Experimental results

Q: What density has been measured for CaSO4 (α-anhydrite III)?
A: 2.5 g/cm³.